{"formula": "MgSiO3 (R-3, akimotoite, 298 K)", "source": "measured", "unit cell": "a = 4.744 Å, c = 13.566 Å"}
{"formula": "Dy3GeO5(OH)3 (monoclinic, unique axis c)", "source": "measured", "unit cell": "a = 5.481 Å, b = 5.92 Å, c = 10.215 Å"}
{"formula": "Mn2O3 (Ia-3, D5_3 type)", "source": "measured", "unit cell": "a = 9.43 Å"}
{"formula": "GaNMn3 (cubic, 298 K)", "source": "measured", "unit cell": "a = 3.885 Å"}
{"formula": "(LaCo)0.03(NaNb)0.97O3 (powder)", "source": "measured", "unit cell": "a = 5.512 Å, b = 5.565 Å, c = 15.532 Å"}
{"formula": "KSbF6 (Ia-3, cubic)", "source": "measured", "unit cell": "a = 10.15 Å"}
{"formula": "Nd2Ni2Ga (Mo2NiB2 type)", "source": "measured", "unit cell": "a = 5.483 Å, b = 8.463 Å, c = 4.265 Å"}
{"formula": "BaTi6V2O16(H2O) (I41/a, mannardite)", "source": "measured", "unit cell": "a = 14.357 Å, c = 5.908 Å"}